With a gap of about 0.7 eV, NaSn0.5Mn0.5S2 is a semiconductor.

Table salt is an insulator with a gap of 8.7 eV.